Experimental results

formula, source, static permittivity
"Al2O3 (sapphire, microwave frequencies, about 10 GHz, along c)", measured, 11.6
"TiO2 (P42/mnm, ceramic, rutile, approximate, microwave, near 4 GHz)", measured, 100
NaN3, measured, 6.4
"BaTiO3 (clamped, in the basal plane)", measured, 2300
"Ba36Ca2Y15Nb19O108 (ceramic, at 8.1 GHz)", measured, 38.6
"Se (amorphous, approximate)", measured, 6
LiNbO3 (in the basal plane), measured, 84.1
"Pb(Zr0.49Ti0.51)0.94Mn0.021Sb0.016Dy0.012W0.012O3 (P4mm, ceramic, tetragonal perovskite, at 1 kHz, ceramic of density 6.96 g/cm3, 298 K)", measured, 447
"Zr0.8Sn0.2TiO4 (ceramic, alpha-PbO2 type, at 7 GHz)", measured, 38
"NH4H2PO4 (paraelectric, point group -42m, clamped (constant strain), in the basal plane)", measured, 58
AlAs, measured, 9.7
"Ce2S3 (at 1 kHz, thin plates, 298 K)", measured, 19